Laboratory data

When Cu (for D, 720 to 1200 K) is measured, the activation energy of diffusion is 8.8 kcal/mol.
Researchers measured Ti (polycrystal, β, lower-energy term of two listed, for Mo, 1173 to 1873 K) and found that its activation energy of diffusion is 43 kcal/mol.
Researchers measured Ni0.5073Ga0.4927 (polycrystal, for Ni, 1083 to 1384 K) and found that its activation energy of diffusion is 40 kcal/mol.
When TaC0.98 (for C, 2650 to 3200 K) is measured, the activation energy of diffusion is 119 kcal/mol.
When Co (self-diffusion, high-temperature data, for Co) is measured, the activation energy of diffusion is 62 kcal/mol.
When Sn (for Sn, along c, 433 to 499 K) is measured, the activation energy of diffusion is 26 kcal/mol.
When Nb0.45Ta0.55 (chemical interdiffusion, for Nb, 2273 to 2653 K) is measured, the activation energy of diffusion is 87 kcal/mol.
Researchers measured Hf (Im-3m, polycrystal, β, 97.9% purity, for Hf, 2068 to 2268 K) and found that its activation energy of diffusion is 39 kcal/mol.
Researchers measured Ni0.82Mo0.18 (polycrystal, for Mo, 1223 to 1623 K) and found that its activation energy of diffusion is 52 kcal/mol.
When Ag (infinite dilution, for Sn) is measured, the activation energy of diffusion is 39 kcal/mol.
When Au (polycrystal, for Fe, 1027 to 1221 K) is measured, the activation energy of diffusion is 42 kcal/mol.
When UN (Fm-3m, polycrystal, rock-salt, chemical diffusion, for N, 2073 to 2673 K) is measured, the activation energy of diffusion is 120 kcal/mol.
When Cu (for Ru, 1221 to 1335 K) is measured, the activation energy of diffusion is 62 kcal/mol.
When Mo0.65W0.35 (for Mo, 1773 to 2673 K) is measured, the activation energy of diffusion is 85 kcal/mol.
When PbSiO3 (just below melting point, for Pb) is measured, the activation energy of diffusion is 60 kcal/mol.
When Fe (α, for Co) is measured, the activation energy of diffusion is 65 kcal/mol.
Researchers measured Ag (Fm-3m, fcc, for Sn) and found that its activation energy of diffusion is 39 kcal/mol.
Researchers measured ThO2 (for Pa, 2073 to 2273 K) and found that its activation energy of diffusion is 75 kcal/mol.
When NaCl (sulfate ion as diffusant, for SO4, 813 to 1013 K) is measured, the activation energy of diffusion is 26 kcal/mol.
When Mg (for In, in the basal plane, 747 to 906 K) is measured, the activation energy of diffusion is 34 kcal/mol.
When Ti (polycrystal, beta, for W, 1173 to 1523 K) is measured, the activation energy of diffusion is 44 kcal/mol.
When Al0.9567Zn0.0433 (for Zn, 633 to 883 K) is measured, the activation energy of diffusion is 28 kcal/mol.
Researchers measured Zr0.995Mn0.005 (polycrystal, for Zr, 1173 to 1473 K) and found that its activation energy of diffusion is 27 kcal/mol.
Researchers measured Li (polycrystal, 92.5% purity, for Zn, 333 to 448 K) and found that its activation energy of diffusion is 13 kcal/mol.